Values from experiment

| compound | elastic constant C44 [GPa], lab-measured |
|---|---|
| Li (300 K) | 8.8 |
| CdS (hexagonal, constant electric field) | 14.9 |
| Al2O3 (sapphire, synthetic, 293 K) | 147.4 |
| Tl (P63/mmc, α-Tl, hcp) | 7.2 |
| CuCl (nantokite) | 13.6 |
| Cr | 101 |
| Fe (Im-3m, bcc, adiabatic, 300 K) | 118 |
| BaTiO3 (tetragonal, constant electric field (E = 0)) | 54.3 |
| Cu3Au (cubic, adiabatic, 298 K) | 66.3 |
| HgTe (F-43m, zincblende, 300 K) | 20.5 |
| Mg0.75Fe0.36Al1.90O4 (pleonaste, spinel, 298 K) | 143.5 |
| Na (Im-3m, bcc, adiabatic, 300 K) | 4.2 |
| Ne (Fm-3m, fcc, 24.3 K) | 0.595 |
| Cs (78 K) | 1.48 |
| RbBr (Fm-3m, NaCl type, adiabatic, 298 K) | 3.84 |
| GaAs (heavily doped p-type, adiabatic, 300 K) | 59 |
| RbAg4I5 (adiabatic, 298 K) | 4.892 |
| Co (P63/mmc, hcp) | 82.4 |
| Cu (Fm-3m, fcc) | 75.3 |
| LaB6 (200 K) | 84 |
| SnTe (cubic, 300 K) | 11.33 |
| InAs (293 K) | 39.59 |
| ZnO (zincite) | 44.8 |
| Co2SiO4 (700 K) | 44.7 |
| In (bct, 300 K) | 6.51 |
| MgAl2O4 | 154 |
| LaF3 (trigonal, 298 K) | 34 |
| MgAl2O4 (Fd-3m, spinel, adiabatic, natural crystal before heat treatment, 298 K) | 156.6 |
| FeS2 (Pa-3, pyrite, 573 K) | 100.5 |
| CsI (293 K) | 6.2 |
| Gd3Ga5O12 (garnet, 293 K) | 90.2 |
| HgTe (cubic, 290 K) | 20.4 |